Laboratory data

When HfC (face-centered cubic) is measured, the density is 12.7 g/cm³. When Cu5FeS4 (bornite, typical value for natural mineral) is measured, the density is 5.09 g/cm³. When NiBr2(NH3)6 (given as specific gravity) is measured, the density is 1.837 g/cm³. When Cu2GeS3 (α, tetragonal, experimental) is measured, the density is 4.46 g/cm³.